Values from experiment

[measured] Ce (Fm-3m, α): density = 8.23 g/cm³